composition, source, refractive index
"SiO2 (amorphous, film, LPCVD from SiH4+O2 at 450 C, contains H)", measured, 1.4
"TiO2 (at 1060 nm, 298 K)", measured, 2.6